Laboratory data

As4S4 (3d, for As) by measurement -> core-level binding energy 43.1 eV